- GaAs (transparent region): refractive index (measured) 3.6
- Ca3Fe2Si3O12 (at 589 nm, andradite garnet): refractive index (measured) 1.875
- BaMg(CO3)2 (R32, at 589 nm, norsethite, natural, in the basal plane): refractive index (measured) 1.685
- As2S3 (amorphous, at 488 nm, 298 K): refractive index (measured) 2.9
- KAl3Si3O10(OH)2 (at 589 nm, muscovite, least principal value): refractive index (measured) 1.5649
- LiNbO3 (at 632.8 nm, doped with 5 mol% MgO, Li/Nb = 0.97, in the basal plane): refractive index (measured) 2.2816
- GaAs (zero-frequency limit, electronic part only, 298 K): refractive index (measured) 3.28
- AgGaS2 (at 5300 nm, along c, 293 K): refractive index (measured) 2.34
- LiInS2 (at 650 nm, as-grown, least principal value): refractive index (measured) 2.1841
- CaMg(CO3)2 (R-3, at 589 nm, dolomite, along c): refractive index (measured) 1.501
- LiNbO3 (at 3391.3 nm, congruently melting composition, in the basal plane, 293 K): refractive index (measured) 2.1451
- Sr0.5Ba0.5Nb2O6 (at 630 nm, in the basal plane): refractive index (measured) 2.31
- (UO2)(MoO4)(H2O)4 (P21/c, at 589 nm, umohoite, middle principal value): refractive index (measured) 1.831
- KCoF3 (at 589 nm): refractive index (measured) 1.475
- K3Sc(SO4)3 (at 589 nm, least principal value): refractive index (measured) 1.528
- CuFeOAsO4 (at 589 nm, greatest principal value): refractive index (measured) 1.91
- LiNbO3 (at 633 nm, 3m, along c): refractive index (measured) 2.2
- CdS (at 10600 nm): refractive index (measured) 2.22
- TiO2 (film, at 500 nm, DC magnetron sputtered): refractive index (measured) 2.5
- SiC (at 400 nm): refractive index (measured) 2.7
- CaMgSi2O6 (at 589 nm, diopside, natural crystal, about 6% Fe, greatest principal value): refractive index (measured) 1.707
- PbU4O13(H2O)4 (at 589 nm, fourmarierite, least principal value): refractive index (measured) 1.863
- Ge (wavelength 4 to 10 um): refractive index (measured) 4
- TeO2 (orthorhombic (tellurite), least principal value): refractive index (measured) 2
- MgTiO3 (R-3, at 589 nm, geikielite, along c): refractive index (measured) 1.95
- ZnPbSiO4 (at 589 nm, least principal value): refractive index (measured) 1.92
- Cr (at 443 nm): refractive index (measured) 1.8
- Na2BeSi2O6 (at 589 nm, chkalovite, middle principal value): refractive index (measured) 1.546
- YAlO3 (at 589 nm, orthorhombic, least principal value): refractive index (measured) 1.938
- GaSb (at 1550 nm, at absorption edge, 80 K): refractive index (measured) 3.92
- NH4B5O6(OH)4 (P21/c, at 589 nm, larderellite, greatest principal value): refractive index (measured) 1.561
- As2O3 (at 589 nm, 6-coordinate polymorph): refractive index (measured) 1.93